The forbidden gap of LiBi4Nb3O14 is approximately 3.0 eV. AgNbO3 is characterized by a forbidden gap of around 2.8 eV.